Laboratory data

AlN (P63mc, wurtzite, 300 K) | measured | band gap 6.14 eV
GaSb (0 K) | measured | band gap 0.82 eV
Sr2Ta2O7 | measured | band gap 4.5 eV
Hf0.43Si0.57O2 (film, Hf/(Hf+Si) = 43%, oxygen content nominal, O 1s energy loss XPS) | measured | band gap 6.4 eV